Values from experiment

| formula | melting point [°C], measured |
|---|---|
| Na2H2P2O6 (anhydrous salt) | 250 |